NaCaB5O9(H2O)8 (P-1, at 589 nm, ulexite, middle principal value) | experimental | refractive index 1.5
Cu3(CO3)2(OH)2 (at 589 nm, azurite, mean over polarisations) | experimental | refractive index 1.8
CeO2 (film, at 550 nm) | experimental | refractive index 2.4
CaWO4 (at 589 nm, in the basal plane, 298 K) | experimental | refractive index 1.9
CdTe (at 27950 nm, cubic, point group -43m) | experimental | refractive index 2.5
LiIO3 (at 532 nm, in the basal plane, 293 K) | experimental | refractive index 1.9
KBe2BO3F2 (at 656.3 nm, along c) | experimental | refractive index 1.4
MgCO3(H2O)5 (P21/m, at 589 nm, lansfordite, middle principal value) | experimental | refractive index 1.5
CdTe (polycrystal, at 10000 nm) | experimental | refractive index 2.7
Mg2MnO2(BO3) (Pbam, at 589 nm, fredrikssonite, least principal value) | experimental | refractive index 1.8
(K2S5O6)2(H2O)3 (at 589 nm, middle principal value, 298 K) | experimental | refractive index 1.6
AlSb (at 2000 nm, 300 K) | experimental | refractive index 3.3
PbMoO4 (at 589 nm, wulfenite, anisotropic crystal) | experimental | refractive index 2.4
Ca7.8Na2.9K0.2Mg0.1Si77.6Al18.3Fe0.1O192(H2O)70 (Imma, at 589 nm, boggsite, middle principal value) | experimental | refractive index 1.5
As40S30Se30 (amorphous, film, at 632.8 nm, before light exposure, film under 100 nm thick) | experimental | refractive index 2.7
Ba2NaNb5O15 (at 514.5 nm, orthorhombic, along a, 298 K) | experimental | refractive index 2.4